| Crystal | Eg (eV) |
|---|---|
| W₃Os | 0 |
| B₂OsSc | 0 |